composition & method & cohesive energy [kJ/mol] \\
\hline
Tb (atomisation enthalpy at 298.15 K, 298 K) & experiment & 388.7 \\
W (standard enthalpy of atomisation) & experiment & 849.8 \\
Ru (enthalpy of atomisation at 298.15 K, 298 K) & experiment & 650 \\
Sn (standard enthalpy of atomization at 298 K, 298 K) & experiment & 302 \\
Ge (atomisation enthalpy at 298 K from standard-state element, 298 K) & experiment & 372 \\
Mo (Im-3m, A2 (bcc), enthalpy of sublimation at 298 K, 298 K) & experiment & 658.1 \\
Pb (heat of atomization at 298 K, 298 K) & experiment & 197 \\
Ni (enthalpy of atomization) & experiment & 431 \\
Ne (solid, sublimation enthalpy at 0 K, 0 K) & experiment & 1.92 \\
Ag & experiment & 280 \\
Ru (enthalpy of atomization from standard state, 298 K) & experiment & 652 \\
Li (energy of vaporisation to atoms, 0 K) & experiment & 152.7 \\
Ba (enthalpy of atomization from standard state, 298 K) & experiment & 182 \\
Mo (enthalpy of atomisation at 298 K, 298 K) & experiment & 664 \\
Li (enthalpy of atomization at 298 K, from standard state, 298 K) & experiment & 161.5 \\
Li (enthalpy of formation of monatomic gas at 298 K, 298 K) & experiment & 159.3 \\
Cs (sublimation enthalpy at 298 K, 298 K) & experiment & 76.5 \\
Ir (atomisation enthalpy at 298.15 K, 298 K) & experiment & 665.3 \\
Ni (enthalpy of atomisation) & experiment & 427 \\
Pu (enthalpy of sublimation at 25 C, 298 K) & experiment & 343.7 \\
Eu (standard enthalpy of atomisation) & experiment & 180 \\
Hg (solid, sublimation enthalpy at 0 K, 0 K) & experiment & 64.44 \\
Fe(OH)3 (atomisation enthalpy at 298 K, 298.15 K) & experiment & 2639.8 \\
Sm (enthalpy of atomisation) & experiment & 206.7 \\
SrS & experiment & 910 \\
C (graphite, heat of sublimation at 25 C, 298 K) & experiment & 712 \\
Be (standard atomization enthalpy) & experiment & 321 \\
Nb (atomization enthalpy at 0 K, 0 K) & experiment & 718 \\
Ge (heat of atomization) & experiment & 377 \\
Zn (enthalpy of sublimation to gaseous atoms) & experiment & 126 \\
Mo (atomisation enthalpy at 298 K, 298 K) & experiment & 658.1 \\
Cr (enthalpy of sublimation to gaseous atoms) & experiment & 397 \\